Laboratory data

LiTaO3 (constant electric field, 298 K) was studied experimentally, and its elastic constant C13 equals 74 GPa.

TeO2 (paratellurite) was studied experimentally, and its elastic constant C13 equals 22 GPa.